| composition | unit cell, measured |
|---|---|
| MgS (Fm-3m, NaCl type, 298 K) | a = 5.2 Å |
| Nb0.5Os0.5 (I-43m, A12) | a = 9.76 Å |
| Ba2Fe0.7Ga0.3MoO6 (polycrystal, double perovskite) | a = 8.01 Å |
| NbS2Cl (triclinic) | a = 8.62 Å, b = 24.75 Å, c = 6.72 Å |
| Ca (Im-3m, bcc, 740 K) | a = 4.48 Å |
| Mn0.989Ti0.011 (I-43m, αMn) | a = 8.92 Å |
| FeTiH2 (orthorhombic) | a = 7 Å, b = 6.2 Å |
| Ni50Mn25Ga21Fe4 (Fm-3m, L21 austenite, as-prepared microwire, 298 K) | a = 5.83 Å |
| Ni2Mn1.372Fe0.02In0.608 (powder, fct martensite, face-centred tetragonal cell equivalent to basic 2M cell of layered martensite, 298 K) | a = 5.65 Å, c = 6.68 Å |
| SrAl0.5Nb0.5O3 (cubic perovskite) | a = 3.9 Å |
| LuB66 (cubic) | a = 23.41 Å |
| KNbO3 (orthorhombic) | a = 5.71 Å |